- Ti (commercially pure, grade 2, 273 K): thermal conductivity (experimental) 22 W/(m K)
- BeO (hexagonal): thermal conductivity (experimental) 218 W/(m K)